Measured properties

Q: What Young's modulus has been measured for Al (polycrystal, hard drawn, electrical conductor grade)?
A: 70 GPa.

Task: give the experimental result for Ta (bcc, cold worked).
Answer: Young's modulus 186 GPa

Q: What Young's modulus has been measured for Be (polycrystal, hot isostatically pressed, grade I-70H)?
A: 303 GPa.

Q: What Young's modulus has been measured for NaCl (Fm-3m, rock salt, along [110])?
A: 34.5 GPa.

Task: give the experimental result for Au (from single-crystal elastic compliances, along [100], 298 K).
Answer: Young's modulus 42.7 GPa

Task: give the experimental result for WC (sample density 15.35 g/cm3, 298 K).
Answer: Young's modulus 668.2 GPa

Q: What Young's modulus has been measured for Si (film, polycrystalline film, 1.9 um thick)?
A: 132 GPa.

Q: What Young's modulus has been measured for Au (fcc, annealed)?
A: 79.63 GPa.